[lab-measured] Ni0.729Sb0.271 (polycrystal, β, for Ni, 873 to 1273 K): activation energy of diffusion = 15 kcal/mol
[lab-measured] Ag (polycrystal, for Ag, 913 to 1073 K): activation energy of diffusion = 46 kcal/mol
[lab-measured] Th0.95U0.05O2 (ceramic, sintered thoria with 5% urania, for Xe, 1713 to 2288 K): activation energy of diffusion = 76 kcal/mol
[lab-measured] Ge (for Sb): activation energy of diffusion = 53 kcal/mol